The gap is 0 eV for UAsTe and 2.8 eV for BeTe.